According to lab measurements, RbFeF3 (perovskite type) has a unit cell of a = 4.174 Å.

In the laboratory, WS2 (P63/mmc, C7) shows a unit cell of a = 3.15 Å, c = 12.3 Å.

According to lab measurements, Gd3Ni7B2 (P63/mmc, 298 K) has a unit cell of c = 14.26 Å.

According to lab measurements, BiPb3 (hP2) has a unit cell of a = 3.51 Å.